CaSO4 (β, soluble form, 298 K) | experimental | formation enthalpy -1420 kJ/mol
CrO3 (298 K) | experimental | formation enthalpy -587 kJ/mol
TiO | experimental | formation enthalpy -524 kJ/mol
SiC (hexagonal) | experimental | formation enthalpy -63 kJ/mol